{"formula": "C (graphite, pyrolytic graphite, approximate, in the basal plane, 298 K)", "source": "measured", "thermal conductivity [W/(m K)]": 2000}
{"formula": "Au (under normal conditions)", "source": "measured", "thermal conductivity [W/(m K)]": 317}
{"formula": "U (573 K)", "source": "measured", "thermal conductivity [W/(m K)]": 30}
{"formula": "Si (bulk, heavily doped (electrical conductivity 3030.3 S/cm))", "source": "measured", "thermal conductivity [W/(m K)]": 87.3}
{"formula": "NbB2 (473 K)", "source": "measured", "thermal conductivity [W/(m K)]": 19.7}
{"formula": "B4C (ceramic, 1273 K)", "source": "measured", "thermal conductivity [W/(m K)]": 14}
{"formula": "SiC (773 K)", "source": "measured", "thermal conductivity [W/(m K)]": 65.1}
{"formula": "Sn (273 to 373 K)", "source": "measured", "thermal conductivity [W/(m K)]": 66.9}
{"formula": "H2O (ice, solid)", "source": "measured", "thermal conductivity [W/(m K)]": 2.1}
{"formula": "C (amorphous, 1000 K)", "source": "measured", "thermal conductivity [W/(m K)]": 2.53}
{"formula": "CaCO3 (calcite, in the basal plane, 298 K)", "source": "measured", "thermal conductivity [W/(m K)]": 3.2}
{"formula": "TiN (typical recommended value, 1273 K)", "source": "measured", "thermal conductivity [W/(m K)]": 26}
{"formula": "Pt (99.999%, annealed, 200 K)", "source": "measured", "thermal conductivity [W/(m K)]": 71}
{"formula": "Fe", "source": "measured", "thermal conductivity [W/(m K)]": 72.8}
{"formula": "ZrO2 (ceramic, 373 K)", "source": "measured", "thermal conductivity [W/(m K)]": 2}
{"formula": "SiO2 (amorphous, fused silica, 1273 K)", "source": "measured", "thermal conductivity [W/(m K)]": 2.5}